{"formula": "MgBaF4", "source": "lab-measured", "unit cell": "a = 4.125 Å, b = 14.509 Å, c = 5.841 Å"}
{"formula": "Na1.5Zr2P2.5Si0.5O12 (powder, rhombohedral)", "source": "lab-measured", "unit cell": "a = 8.8 Å, c = 22.7 Å"}
{"formula": "Mn (β, cubic, phase stable 727-1095 C)", "source": "lab-measured", "unit cell": "a = 6.313 Å"}
{"formula": "BeCl2 (α' (metastable, orthorhombic body-centred, SiS2 type))", "source": "lab-measured", "unit cell": "a = 10 Å, b = 5.33 Å, c = 5.27 Å"}
{"formula": "Ni3Pb2S2 (monoclinic)", "source": "lab-measured", "unit cell": "a = 9.645 Å, b = 5.577 Å, c = 5.602 Å"}
{"formula": "PtGe (orthorhombic)", "source": "lab-measured", "unit cell": "a = 5.719 Å, b = 3.697 Å, c = 6.084 Å"}
{"formula": "Al4(OH)8Si4O10(H2O)4 (halloysite (endellite))", "source": "lab-measured", "unit cell": "a = 5.118 Å, c = 10.03 Å"}
{"formula": "Nd2Sn2O7 (Fd-3m, pyrochlore)", "source": "lab-measured", "unit cell": "a = 10.573 Å"}
{"formula": "KH2AsO4 (I-42d, tetragonal, 363 K)", "source": "lab-measured", "unit cell": "a = 7.641 Å, c = 7.181 Å"}
{"formula": "KIn2F7", "source": "lab-measured", "unit cell": "a = 10.753 Å, b = 8.131 Å, c = 6.609 Å"}
{"formula": "Tb2Co7B3 (P6/mmm, 298 K)", "source": "lab-measured", "unit cell": "c = 12.846 Å"}
{"formula": "MnF2 (P42/mnm, powder, rutile, 770 K)", "source": "lab-measured", "unit cell": "a = 4.886 Å, c = 3.335 Å"}
{"formula": "DyVO3 (orthorhombic)", "source": "lab-measured", "unit cell": "a = 5.302 Å, b = 5.602 Å, c = 7.601 Å"}
{"formula": "K3LuCl6 (powder, K3MoCl6 type, 298 K)", "source": "lab-measured", "unit cell": "a = 12.515 Å, b = 7.676 Å, c = 13.011 Å"}
{"formula": "TiMn2 (P63/mmc, C14)", "source": "lab-measured", "unit cell": "a = 4.832 Å, c = 7.93 Å"}
{"formula": "MnSO3(H2O)3", "source": "lab-measured", "unit cell": "a = 9.72 Å, b = 5.63 Å, c = 9.53 Å"}